Laboratory data

composition & method & Curie temperature [K] \\
\hline
Ni (crystalline) & experiment & 630 \\
Sm0.6Sr0.4MnO3 (154Sm isotope; ferromagnetic clusters in magnetically inhomogeneous sample) & experiment & 110 \\
GdCo9Fe3B6 & experiment & 93 \\
EuFe4Sb12 (filled skutterudite) & experiment & 84 \\
(In0.5Ga0.5)0.93Mn0.07As (approximate value) & experiment & 110 \\
Gd5Si2.06Ge1.94 & experiment & 291 \\
LiNiO2 & experiment & 6 \\
Er (ferro- or ferrimagnetic to antiferromagnetic transition on heating) & experiment & 20 \\